Reported measurements

EuFe1.8Ni0.2As2 (transferred field at nonmagnetic Fe, for Fe, 4.2 K) was studied experimentally, and its hyperfine field equals 1.4 T.